Experiment gives NaCl a heat of fusion of 7.3 kcal/mol.
Experiments find that Li2B4O7 has a heat of fusion of 29 kcal/mol.
Experiments find that PuCl3 has a heat of fusion of 15 kcal/mol.
Experiments find that Al2O3 (α) has a heat of fusion of 26 kcal/mol.